Researchers measured Rh (Fm-3m, fcc) and found that its unit cell is a = 3.795 Å. When Sc(H2O)2(BP2O8) (hexagonal, dehydrated at 300 C) is measured, the unit cell is a = 9.535 Å, c = 15.768 Å. Researchers measured Pr (P63/mmc, dhcp, 298 K) and found that its unit cell is a = 3.671 Å, c = 11.831 Å. When Fe3Pt (Pm-3m) is measured, the unit cell is a = 3.72 Å. When Cu (ccp) is measured, the unit cell is a = 3.615 Å. Researchers measured Na5Ti2(Si2O7)(PO4)O2 (lomonosovite) and found that its unit cell is a = 5.4 Å, b = 7.03 Å, c = 14.3 Å. Researchers measured KCa4FSi8O20(H2O)8 (apophyllite) and found that its unit cell is a = 9 Å, c = 15.8 Å. Researchers measured Sr2NH (rocksalt-based) and found that its unit cell is a = 10.9 Å. When SmSeF (P4/nmm, PbFCl type) is measured, the unit cell is a = 3.97 Å, c = 7.1 Å. When CeOBr is measured, the unit cell is a = 4.138 Å, c = 7.487 Å. When Co2Ge3Te3 (cubic) is measured, the unit cell is a = 8.717 Å. When Tb0.75B6 (Pm-3m, CaB6 type) is measured, the unit cell is a = 4.105 Å. Researchers measured Nb0.222U0.778 (γ) and found that its unit cell is a = 3.45 Å. Researchers measured LaS and found that its unit cell is a = 5.85 Å. When Bi3In5S12 is measured, the unit cell is a = 33.13 Å, b = 3.87 Å, c = 14.41 Å. When Al2TiO5 (pseudobrookite, regression of lattice parameter data, value at 0 C, 273 K) is measured, the unit cell is a = 9.423 Å, b = 9.631 Å, c = 3.59 Å. Researchers measured Ca2(OH)3Cl and found that its unit cell is a = 6.84 Å, c = 14.5 Å. Researchers measured MnI2 (P-3m1, CdI2 type) and found that its unit cell is c = 6.84 Å. Researchers measured ZnSiAs2 (I-42d, chalcopyrite) and found that its unit cell is a = 5.608 Å, c = 10.89 Å. When Ne (Fm-3m, fcc (A1), 4.25 K) is measured, the unit cell is a = 4.464 Å. When TlBa2Ca0.5Nd0.5Cu2O7 (1212) is measured, the unit cell is a = 3.877 Å, c = 12.604 Å. When Ce2Te5 (Nd2Te5 type) is measured, the unit cell is a = 4.42 Å. Researchers measured NH4Al(SO4)2(H2O)12 (Pa-3, H4_13 (alum)) and found that its unit cell is a = 12.17 Å. Researchers measured BaCe0.8Y0.2O3 (ceramic, orthorhombic perovskite, oxygen-deficient, O3-delta) and found that its unit cell is a = 8.921 Å, b = 6.182 Å, c = 6.184 Å.